Laboratory data

Pb5Ge3O11 (at 10 kHz, 323 K) by measurement -> static permittivity 60
SrTiO3 (Pm-3m, cubic perovskite, 298 K) by measurement -> static permittivity 320